Experimental results

Nb0.505Zr0.485Mo0.010 (Im-3m, polycrystal, bcc β solid solution, quenched, nominal composition) by measurement -> superconducting temperature 9.8 K
NbSe2 (two-layer trigonal prismatic, transition width 0.3 K) by measurement -> superconducting temperature 7.3 K
La1.85Ba0.15CuO4 (approximate; oxygen deficient) by measurement -> superconducting temperature 35 K
C4KTl1.5 (stage 1) by measurement -> superconducting temperature 2.56 K
Hf (film, α, maximum reported for thin films) by measurement -> superconducting temperature 1.3 K
Nb0.7Au0.3 (Pm-3n, A15, arc-melted) by measurement -> superconducting temperature 8.2 K
AgIn2 (I4/mcm, Al2Cu type) by measurement -> superconducting temperature 2.46 K
Nb0.254Ti0.743Mo0.0044 (bcc, quenched from 1100 C) by measurement -> superconducting temperature 7.3 K